Experimental results

NaCl (at 1 kHz to 10 GHz, 298 K) | measured | static permittivity 5.9
LaAlO3 | measured | static permittivity 26
Na0.5K0.5NbO3 (ceramic, approximate value, Ni-cofired multilayer) | measured | static permittivity 400
Pb(Fe0.5Nb0.5)O3 (along polar axis, 300 K) | measured | static permittivity 2000
La2O3 | measured | static permittivity 30
Pb(Mn0.3333Nb0.6667)0.07(Ni0.3333Nb0.6667)0.10(Zr0.5Ti0.5)0.83O3 (ceramic, with ZnO and Nb2O5 additions, sintered at 940 C) | measured | static permittivity 1667
Mg3Sm4Al44O75 (ceramic, at microwave frequency) | measured | static permittivity 16.5
Ba8Ta4Ti3O24 (ceramic, at microwave frequency) | measured | static permittivity 34.2
BaTiO3 (tetragonal, unclamped, in the basal plane) | measured | static permittivity 3000
ZnO (bulk material, 300 K) | measured | static permittivity 9
Na0.44K0.04Bi0.48Ba0.04TiO3 (ceramic) | measured | static permittivity 810
CdS (hexagonal, clamped, in the basal plane) | measured | static permittivity 9.02